## Fe (Im-3m, δ, A2 (bcc), for Fe-Fe, 1667 K)
Measured results
bond length: 2.5393 Å

## Ti2Bi (P42/mmc, tetragonal, Ti2Bi type, for Ti-Ti)
Measured results
bond length: 2.8 Å

## Co8As3O16 (R-3m, cobalt aerugite, shortest Co-O, Co(2) site, partly occupied, for Co-O)
Measured results
bond length: 2.06 Å

## NPF2 (Cmc21, chain polymer, orthorhombic, cis-trans planar chain polymer, for P-N)
Measured results
bond length: 1.52 Å

## Na3AlBeSi2O8 (P21212, for Be-O)
Measured results
bond length: 1.66 Å

## LaOI (P4/nmm, PbFCl type, for La-I)
Measured results
bond length: 3.48 Å

## CuS (F-43m, film, zincblende, for Cu-S)
Measured results
bond length: 2.33 Å

## (NH3OH)ClO4 (solid, orthorhombic, for N-O)
Measured results
bond length: 1.41 Å

## SnPO3F (for P-F)
Measured results
bond length: 1.57 Å

## Ne (fcc, extrapolated to 0 K and zero pressure, for Ne-Ne, 0 K)
Measured results
bond length: 3.13 Å

## ZnSO4 (Pnma, CuSO4 type, shortest metal-oxygen distance in octahedron, for Zn-O)
Measured results
bond length: 1.95 Å

## Bi2Te3 (to outer Te(I) layer, for Bi-Te)
Measured results
bond length: 3.06 Å

## FeO (for Fe-O)
Measured results
bond length: 2.155 Å

## Ba2Zn(P3O9)2(H2O)10 (mean over all PO4 tetrahedra, for P-O)
Measured results
bond length: 1.55 Å

## Mg(NH2)2 (for Mg-N)
Measured results
bond length: 2.084 Å

## Ti3Pt (Pm-3n, A15, for Ti-Ti)
Measured results
bond length: 2.52 Å